As measured, Nb0.38Re0.62 (I-43m, A12) is found to have a superconducting temperature of 2.45 K. La1.90Sr0.10CuO4 was studied experimentally, and its superconducting temperature equals 28 K. As measured, PRhZr (C37 (Co2Si type)) is found to have a superconducting temperature of 1.55 K. NbO (approximate, diffuse transition) was studied experimentally, and its superconducting temperature equals 1.25 K. Nb3Al was studied experimentally, and its superconducting temperature equals 19.1 K. As measured, In is found to have a superconducting temperature of 3.4087 K. PdTe (B8_1) was studied experimentally, and its superconducting temperature equals 3.85 K. Mo0.3053Re0.3053Ru0.3053Pd0.042Pt0.042C0.44 (fcc) was studied experimentally, and its superconducting temperature equals 2.72 K. YBa2Cu3O6.6 (polycrystal, approximate; oxygen content 6.6 to 6.7, Zr-gettered) was studied experimentally, and its superconducting temperature equals 60 K. Tl2Ba2Ca2Cu3O10 (polycrystal, Tl-2223, sample about 90% Tl-2223) was studied experimentally, and its superconducting temperature equals 120 K. Nb0.26U0.74 (γ-U type) was studied experimentally, and its superconducting temperature equals 1.85 K. As measured, YBa2Cu3O6.516 (ceramic) is found to have a superconducting temperature of 57.7 K.